- CaTiO3 (at 589 nm, perovskite, optically isometric, stabilised by a few per cent calcium aluminate in solid solution): refractive index (experimental) 2.4
- Na2SO4 (at 589 nm, thenardite, least principal value): refractive index (experimental) 1.5
- HgTe (at 589 nm): refractive index (experimental) 3.9
- (CaO)4(Al2O3)(CO2)0.5(H2O)12 (at 589 nm, along c): refractive index (experimental) 1.5
- K2Na2Al4Si4O16(H2O)5 (at 589 nm, amicite, least principal value): refractive index (experimental) 1.5
- Pb2SO5 (at 589 nm, lanarkite, middle principal value): refractive index (experimental) 2
- CaTiO3 (at 589 nm, perovskite, orthorhombic): refractive index (experimental) 2.4
- ZrO2 (film, cubic, deposited at 300 C, baked at 450 C): refractive index (experimental) 1.9
- GeTe (at 1500 nm, 298 K): refractive index (experimental) 5.5
- Na3Sr(PO4)(CO3) (P21, at 589 nm, crawfordite, greatest principal value): refractive index (experimental) 1.6
- ZnS (film, visible): refractive index (experimental) 2.4
- Cu(UO2)2(PO4)2(H2O)12 (at 589 nm, torbernite, in the basal plane): refractive index (experimental) 1.6